[measured] Cs8Mo30Se32 (R-3): unit cell = a = 9.616 Å, c = 65.13 Å
[measured] ZrFe2 (Fd-3m, C15): unit cell = a = 7.064 Å